compound, source, melting point [°C]
Gd2Al2O6, lab-measured, 1982
YF3, lab-measured, 1144
Zr5Pb3, lab-measured, 1400
Gd2O3, lab-measured, 2450
"Na21Mg(SO4)10Cl3 (d'ansite, synthetic)", lab-measured, 595
"ClFO3 (solid, triple point)", lab-measured, -147.7
"Gd2Zr2O7 (Fd-3m, pyrochlore)", lab-measured, 2570
CaH2 (orthorhombic), lab-measured, 1000